Laboratory data

Sm (R-3m, α, rhombohedral Sm type, 298 K) | experimental | heat capacity 30 J/(mol K)
CaCl2 (mean over 0 to 100 C, 273 to 373 K) | experimental | heat capacity 76 J/(mol K)
Be (mean over 0 to 100 C, 273 to 373 K) | experimental | heat capacity 17 J/(mol K)
S (monoclinic, 291 K) | experimental | heat capacity 24 J/(mol K)
Sb2O5 (cubic, 298 K) | experimental | heat capacity 118 J/(mol K)
NbB2 (hexagonal) | experimental | heat capacity 48 J/(mol K)
Si (film, polysilicon) | experimental | heat capacity 20 J/(mol K)
WO2.72 (W18O49, 298 K) | experimental | heat capacity 69 J/(mol K)
PbCl2 (298 K) | experimental | heat capacity 76 J/(mol K)
In (face-centered tetragonal, mean over 0-100 C, 273 to 373 K) | experimental | heat capacity 28 J/(mol K)
Bi2Se3 (R-3m, 298 K) | experimental | heat capacity 124 J/(mol K)
CaSiO3 (β, wollastonite, triclinic, 298 K) | experimental | heat capacity 85 J/(mol K)
MgO (mean over 0 to 100 C, 273 to 373 K) | experimental | heat capacity 37 J/(mol K)
C (graphite, mean over 273-298 K, 273 to 298 K) | experimental | heat capacity 8.7 J/(mol K)
Ni (polycrystal, commercial purity (N02200), 298 K) | experimental | heat capacity 27 J/(mol K)
Cu2O (298.15 K) | experimental | heat capacity 63 J/(mol K)
TiN (cubic) | experimental | heat capacity 37 J/(mol K)
Cr2N (298.15 K) | experimental | heat capacity 66 J/(mol K)
Al2SiO5 (Pnnm, andalusite, 298.15 K) | experimental | heat capacity 123 J/(mol K)
Sr (from polynomial fit against temperature, 298 K) | experimental | heat capacity 27 J/(mol K)
Sm2O3 (298 K) | experimental | heat capacity 117 J/(mol K)
Zn (cast, 298 K) | experimental | heat capacity 25 J/(mol K)
As (mean over 0-100 C, 273 to 373 K) | experimental | heat capacity 26 J/(mol K)
Pt0.442Rh0.558 (60 wt% Pt, 40 wt% Rh, 300 K) | experimental | heat capacity 23 J/(mol K)